Laboratory data

According to lab measurements, BaO (Fm-3m, rock-salt (B1), to NiAs-type (B8) structure) has a transition pressure of 10 GPa.

In the laboratory, Al (Fm-3m, fcc, to hcp, dynamic compression, T approximate, 830 K) shows a transition pressure of 216 GPa.

In the laboratory, Ca2MgSi2O7 (åkermanite, incommensurate, to normal (commensurate) phase, approximate) shows a transition pressure of 1.8 GPa.

In the laboratory, S (to bco) shows a transition pressure of 84 GPa.

According to lab measurements, Na0.62WO3 (P4/mbm, tetragonal perovskite, C4/mmb, to doubly-tilted tetragonal I4/mmm, reversible) has a transition pressure of 1.8 GPa.

In the laboratory, FeS (MnP-related, to monoclinic high-pressure phase, 300 K) shows a transition pressure of 7 GPa.

In the laboratory, Sr (Cc, Sr IV, to Sr V (incommensurate host-guest), approximate) shows a transition pressure of 46 GPa.

According to lab measurements, ZnTe (F-43m, zincblende, to cinnabar structure (ZnTe-II)) has a transition pressure of 9.4 GPa.